composition & method & unit cell \\
\hline
TcP4 (orthorhombic) & experiment & a = 6.238 Å, b = 9.215 Å, c = 10.837 Å \\
Mg2SiO4 (β) & experiment & a = 5.698 Å, b = 11.438 Å, c = 8.257 Å \\
AgCd (cP2, 293 K) & experiment & a = 3.332 Å \\
Mg1.65V1.35O4 (Fd-3m, spinel) & experiment & a = 8.394 Å \\
Cs2Zn(H2O)2Re6S8(CN)6 & experiment & a = 18.481 Å, b = 10.657 Å, c = 13.27 Å \\
Cu2(OH)AsO4 (olivenite) & experiment & a = 8.18 Å, b = 8.56 Å \\
FeP2 (C18 (marcasite) type) & experiment & a = 2.725 Å, b = 4.975 Å \\
UB12 (Fm-3m, D2_f (UB12 type)) & experiment & a = 7.475 Å \\
Mn4Si7 (P-4c2, Mn4Si7 type) & experiment & a = 5.534 Å, c = 17.55 Å \\
LiF (from 2d spacing of (200) planes) & experiment & a = 4.027 Å \\
Cu5Cd8 (cubic) & experiment & a = 9.659 Å \\
Tl2Ba2CaCu2O8 & experiment & c = 29.217 Å \\
RbAuF4 (I4/mcm, powder, KBrF4 type) & experiment & a = 6.18 Å, c = 11.85 Å \\
Li0.666Fe2V0.334O4 (Fd-3m, spinel) & experiment & a = 8.33 Å \\
SnP2O7 (K6_1 type) & experiment & a = 7.98 Å \\
LiCoMnO4 (spinel) & experiment & a = 8.07 Å \\